{"formula": "CoFeAlO4 (spinel, 0 K)", "source": "measured", "saturation moment per atom [μB]": 0.13}
{"formula": "LiFeTiO4 (spinel, not the sample quenched from 1000 C)", "source": "measured", "saturation moment per atom [μB]": 0.011}
{"formula": "Ti0.9985Co0.0015O2 (printed per Co atom; magnetism possibly defect-related)", "source": "measured", "saturation moment per atom [μB]": 0.011}
{"formula": "UIr (ordered moment)", "source": "measured", "saturation moment per atom [μB]": 0.25}
{"formula": "Fe4N (Pm-3m, E2_1 cubic)", "source": "measured", "saturation moment per atom [μB]": 1.8}
{"formula": "CoFe2O4 (Fd-3m, spinel, 10 K)", "source": "measured", "saturation moment per atom [μB]": 0.48}
{"formula": "MnFe2O4 (Fd-3m, polycrystal, spinel, quenched from 1150 C, 4.2 K)", "source": "measured", "saturation moment per atom [μB]": 0.64}
{"formula": "Fe2O3 (γ, defect inverse spinel)", "source": "measured", "saturation moment per atom [μB]": 0.5}
{"formula": "Eu8Ga16Ge30 (I-43m, type-VIII clathrate, low temperature, field of a few T)", "source": "measured", "saturation moment per atom [μB]": 1}
{"formula": "Pr2Fe14B (77 K)", "source": "measured", "saturation moment per atom [μB]": 2}
{"formula": "Sr1.8Eu0.2FeMoO6 (Fm-3m, cubic double perovskite, 23.09% Fe/Mo antisite defects, 5 K)", "source": "measured", "saturation moment per atom [μB]": 0.19}
{"formula": "SmOs2 (P63/mmc, MgZn2 type, 0 K)", "source": "measured", "saturation moment per atom [μB]": 0.067}